Reported measurements

Mg2SiO4 (forsterite, for O, along a, 1745 to 2007 K) was studied experimentally, and its activation energy of diffusion equals 99 kcal/mol. Cr0.18Fe0.82 (polycrystal, for Fe, 1123 to 1693 K) was studied experimentally, and its activation energy of diffusion equals 56 kcal/mol.